[experimental] Sn2S3 (mean, octahedral Sn(IV), for Sn-S): bond length = 2.56 Å
[experimental] SiO2 (α-quartz, long bond, for Si-O): bond length = 1.62 Å
[experimental] AgBr (for Ag-Br): bond length = 2.89 Å
[experimental] AuCl (shortest Au-Au contact, not the Au-Cl bond, for Au-Au): bond length = 3.226 Å
[experimental] La (A3, for La-La, 293 K): bond length = 3.74 Å
[experimental] KAlSi3O8 (low microcline, mean over T1m tetrahedron, Pellotsalo, for Si-O): bond length = 1.614 Å
[experimental] LaOF (P4/nmm, β, for La-O): bond length = 2.415 Å
[experimental] Ca2SrSc6O12 (P63/m, for Sr-O): bond length = 2.73 Å
[experimental] SiO2 (cristobalite, mean over SiO4 tetrahedron, for Si-O): bond length = 1.606 Å
[experimental] Na (for Na-Na): bond length = 3.714 Å
[experimental] CaSnO3 (Pnma, GdFeO3-type perovskite, mean over the BO6 octahedron, for Sn-O): bond length = 2.056 Å
[experimental] Mg1.4Fe0.6SiO4 (Pnma, olivine (hortonolite), M1 site, polyhedron mean, for (Mg,Fe)-O): bond length = 2.118 Å
[experimental] GaN (P63mc, wurtzite, for Ga-N): bond length = 1.94 Å
[experimental] UAl4 (body-centered orthorhombic, for Al-Al): bond length = 2.57 Å
[experimental] CsNiF3 (mean, 12-coordinated Cs site II, for Cs-F): bond length = 3.23 Å
[experimental] MnPS3 (for Mn-S, 300 K): bond length = 2.58 Å
[experimental] Fe2(TeO3)2SO4(H2O)3 (poughite, shortest Te-O distance, Te(1) site, for Te-O): bond length = 1.85 Å
[experimental] S (typical value across sulfur allotropes, for S-S): bond length = 2.06 Å
[experimental] CdTe (for Cd-Te): bond length = 2.806 Å
[experimental] Li (Im-3m, bcc, for Li-Li, 298 K): bond length = 3.04 Å
[experimental] NH4HSO4 (P21/c, I, monoclinic, S(1)-O(1), for S-O): bond length = 1.43 Å
[experimental] GeS2 (low-pressure phase, tetrahedral metal coordination, for Ge-S): bond length = 2.19 Å
[experimental] AlN (P63mc, wurtzite, three basal bonds, for Al-N): bond length = 1.889 Å
[experimental] CrP (Pnma, MnP type, for Cr-P): bond length = 2.4 Å